As measured, Cu2OCl2 (Fddd, melanothallite, equatorial, in-plaquette bond, for Cu-Cl) is found to have a bond length of 2.283 Å.
Pr2Si2O7 (RE Di A, mean over second 9-coordinated Pr site, for Pr-O) was studied experimentally, and its bond length equals 2.59 Å.
As measured, NaNH4HPO4(H2O)4 (average P-O bond length, for P-O) is found to have a bond length of 1.541 Å.
XeF2(IF5) (I4/m, basal F of IF5 pyramid, for I-F) was studied experimentally, and its bond length equals 1.874 Å.
CaAl2Si2O8 (anorthite, mean, tetrahedral Si, for Si-O) was studied experimentally, and its bond length equals 1.614 Å.
Si3N4 (for Si-N) was studied experimentally, and its bond length equals 1.74 Å.
As measured, NH4IO3 (shortest of three I-O bonds, for I-O) is found to have a bond length of 1.765 Å.
(ClS)2N(MoCl5(NSCl)) (P21/c, in cation, N(2)-S(3), for N-S) was studied experimentally, and its bond length equals 1.52 Å.
Nb6I11 (average M-M distance within the M6 cluster, for Nb-Nb) was studied experimentally, and its bond length equals 2.85 Å.
As measured, Ce (P63/mmc, hexagonal closest packed (A3), shorter of two near-neighbour distances, for Ce-Ce) is found to have a bond length of 3.63 Å.
Co81P19 (amorphous, mean first-neighbour distance, for Co-Co) was studied experimentally, and its bond length equals 2.54 Å.
As measured, Li2S (for Li-S) is found to have a bond length of 2.47 Å.
NbSe3 (P21/m, NbSe3 type, monoclinic, Nb III-Se(8), cap, for Nb-Se) was studied experimentally, and its bond length equals 2.75 Å.
As measured, Sn (white tin, for Sn-Sn) is found to have a bond length of 3.016 Å.
As measured, C (tetrahedral structure, for C-C) is found to have a bond length of 1.54 Å.
SrSbF5 (Pbcm, shortest, apical F, for Sb-F) was studied experimentally, and its bond length equals 1.963 Å.
As measured, TiO (Fm-3m, NaCl type, for Ti-O) is found to have a bond length of 2.081 Å.
As measured, K2PbCu(NO2)6 (γ, short axial bonds of compressed CuN6 octahedron, for Cu-N) is found to have a bond length of 2.05 Å.
As measured, Er2Si2O7 (P21/c, shortest of the Si-O distances, for Si-O) is found to have a bond length of 1.609 Å.
K2NaCrF6 (Fm-3m, powder, elpasolite, for Cr-F) was studied experimentally, and its bond length equals 1.933 Å.
CuFe2(SO4)4(H2O)6 (ransomite, to H2O, other two of four square-planar bonds, for Cu-O) was studied experimentally, and its bond length equals 2.01 Å.
Be2SiO4 (phenacite, mean over SiO4 tetrahedron, for Si-O) was studied experimentally, and its bond length equals 1.631 Å.
As measured, PdS2 (Pbca, orthorhombic PdS2 type, for Pd-S) is found to have a bond length of 2.3 Å.
BaFe12O19 (M-type hexaferrite, Fe 12k site to O1, for Fe-O) was studied experimentally, and its bond length equals 1.985 Å.
As measured, SiO2 (crystalline silica, for Si-O) is found to have a bond length of 1.6 Å.
As measured, NdOCl (P4/nmm, PbFCl type, for Nd-O) is found to have a bond length of 2.351 Å.
Mg2SiO4 (forsterite, mean over SiO4 tetrahedron, for Si-O) was studied experimentally, and its bond length equals 1.636 Å.
NiO (mean M-X distance, for Ni-O) was studied experimentally, and its bond length equals 2.084 Å.
As measured, Pr2Si2O7 (α, mean over SiO4 tetrahedra, for Si-O) is found to have a bond length of 1.616 Å.
As measured, Y3Al5O12 (Ia-3d, garnet, shorter four of eight Y-O bonds, for Y-O) is found to have a bond length of 2.317 Å.
As measured, Ir (ccp, for Ir-Ir) is found to have a bond length of 2.71 Å.
OsAs2 (Pnnm, marcasite/loellingite type, two of the six cation-anion bonds, for Os-As, 298 K) was studied experimentally, and its bond length equals 2.452 Å.